Reported measurements

composition & method & Vickers hardness [kgf/mm²] \\
\hline
Ag (annealed 600-650 C, 99.9% purity, 298 K) & experiment & 26 \\
MoNbTaVW (Im-3m, bcc) & experiment & 535 \\
Ni0.823W0.177 (film, electrodeposited, annealed 24 h at 723 K, 9.5 nm grains) & experiment & 919 \\
Ag0.789Mn0.211 (12.0 wt% Mn) & experiment & 58 \\
Os (annealed) & experiment & 350 \\
(Co85.5Nb14.5)98B2 (amorphous) & experiment & 850 \\
Cu (film, electrodeposited, cyanidic electrolyte, dislocation density 3e10 cm-2) & experiment & 125 \\
Cu (annealed) & experiment & 50 \\
HfC (film, fcc) & experiment & 2700 \\
Pt0.9788W0.0212 (polycrystal, solution treated and water quenched) & experiment & 106 \\
Hg6Si2O7 (edgarbaileyite, average, 100 g load) & experiment & 192 \\
Ni (bulk) & experiment & 144 \\
InP & experiment & 530 \\
Al (polycrystal, as-cast, grain size 1600 um) & experiment & 23.5 \\
Dy (load-independent (flat part of load-hardness curve)) & experiment & 71 \\
ZrSi2 (orthorhombic) & experiment & 1030 \\
TaC (Fm-3m, B1, 50 g load label VHN50) & experiment & 2400 \\
C60 (monomer C60) & experiment & 15 \\
C (diamond, microhardness) & experiment & 10000 \\
Cd (hexagonal) & experiment & 22 \\
NbC (face-centred cubic, microhardness) & experiment & 2400 \\
AlN (microhardness) & experiment & 1100 \\
NiSbS (ullmannite) & experiment & 525 \\
Ni58Al22Co20 (Pm-3m, polycrystal, L12 (γ'), rapidly quenched from melt, as-quenched) & experiment & 320 \\
W ((111) face, 200 g load, grown on a Pintsch wire) & experiment & 410 \\
Au0.9Pt0.1 (annealed above 1000 C and quenched) & experiment & 42 \\
TaC (Fm-3m, rock-salt, 50 g load) & experiment & 1787 \\
CuS (covellite, natural mineral, mean of reported values) & experiment & 82 \\
ZrN & experiment & 1600 \\
Ta (Im-3m, polycrystal, bcc, recrystallized) & experiment & 90 \\
PtSb0.73Bi0.27 (stumpflite, 50 g load) & experiment & 385 \\
Pd4Cu3Zn (bortnikovite, tetragonal, 25 g load, natural mineral with minor Pt and Fe) & experiment & 367.9 \\